formula & method & Curie-Weiss temperature [K] \\
\hline
Gd0.70Er0.30NiAl & experiment & 44 \\
UCo2 (Fd-3m, cubic Laves phase (MgCu2 type)) & experiment & -500 \\
Mn3SbN (polycrystal, antiperovskite) & experiment & 354 \\
PrCd (Pm-3m, CsCl type, sample with excess rare earth) & experiment & 49 \\